Measured properties

Q: What Young's modulus has been measured for Au (film, electrodeposit from sulfite bath with hardening additive, about 30 nm grains, nanopores, 298 K)?
A: 80 GPa.

Task: give the experimental result for C (film, diamond-like amorphous carbon, pulsed laser-arc, deposited at 350 C, 20% sp3, graphitised).
Answer: Young's modulus 80 GPa

Q: What Young's modulus has been measured for Al (fcc, computed from single-crystal elastic constants, along [111])?
A: 75.4 GPa.

Q: What Young's modulus has been measured for Cu6Sn5?
A: 119 GPa.